Laboratory data

When NaNO3 is measured, the melting point is 580.15 K.
Researchers measured Dy2SiO5 and found that its melting point is 2200 K.
When CaLi2 (P63/mmc, C14 Laves) is measured, the melting point is 508 K.
Researchers measured Al2O3 (approximate) and found that its melting point is 2323 K.
When KAlSi2O6 (cubic) is measured, the melting point is 1960 K.
When MoF6 (triple point, 406 mm Hg) is measured, the melting point is 290.7 K.
When FeS is measured, the melting point is 1461 K.
Researchers measured SnTe (Fm-3m, halite, maximum melting point) and found that its melting point is 1080 K.